| composition | monoclinic angle β [°], lab-measured |
|---|---|
| WOF4 (monoclinic) | 95.4 |
| NaGaP2O7 (NaFeP2O7 (II) type) | 111.98 |
| KAl2(AlSi3O10)(OH)2 (muscovite-2M2) | 100.4 |
| Ce(CrO4)2(H2O)2 | 92.59 |
| Li3V2(BP3O12(OH))(HPO4) (monoclinic) | 119.39 |
| Tl2Te3 (monoclinic) | 73 |
| NaHSO4(H2O) (matteuccite) | 120.04 |
| NaAl(AsO4)F (durangite, monoclinic) | 115.45 |
| KAl2(AlSi3O10)(OH)2 (muscovite-1M) | 101.6 |
| CaSiO3 (pseudowollastonite, four-layer polytype) | 90.667 |
| Na4Sn3S8 (monoclinic) | 95.27 |
| (Ca0.99Eu0.01)4Si2O7F2 (powder, monoclinic) | 109.6 |